Experiment gives Bi0.6Ba0.4Fe0.6Ti0.4O3 (for Fe, 298 K) a hyperfine field of 25 T. Experiment gives FeOOH (feroxyhyte (δ), sextet with 32% area, for Fe, 4.2 K) a hyperfine field of 49 T.